Values from experiment

Experiment gives Ni (Ni 2p1/2, for Ni) a core-level binding energy of 870.7 eV. Experiments find that CdTeO3 (powder, Te 3d5/2, pressed powder, sputter-cleaned, some reduced to CdTe, for Te) has a core-level binding energy of 576 eV. Experiment gives LiBr (3p3/2, for Br) a core-level binding energy of 182.4 eV. Experiment gives K2UF6 (4f7/2, for U) a core-level binding energy of 384.5 eV. Experiments find that Fe2O3 (film, Fe 2p3/2, surface oxide component on D6 steel, C 1s at 284.8 eV, for Fe) has a core-level binding energy of 710.2 eV. Experiments find that MoO2 (Mo 3d5/2, for Mo) has a core-level binding energy of 229.1 eV. Experiments find that GeO2 (3d, for Ge) has a core-level binding energy of 33 eV. Experiment gives GaAs (3d, rounded value, for Ga) a core-level binding energy of 20 eV. Experiments find that HfO2 (4f5/2, for Hf) has a core-level binding energy of 18 eV. Experiment gives Ho2O3 (4f, ionization energy from vacuum level, main peak, for Ho) a core-level binding energy of 16.9 eV. Experiment gives CaCO3 (1s, for O) a core-level binding energy of 531 eV. Experiment gives Fe0.35Co0.35Ge0.30 (amorphous, film, 3d, Ge0 component, for Ge) a core-level binding energy of 29.5 eV. Experiments find that Nd (4p1/2, for Nd) has a core-level binding energy of 243.3 eV. Experiments find that Pt0.2Au0.8 (4d5/2, for Pt) has a core-level binding energy of 314 eV. Experiments find that Os (O3, for Os) has a core-level binding energy of 46 eV. Experiments find that Ca (2p3/2, for Ca) has a core-level binding energy of 346.7 eV.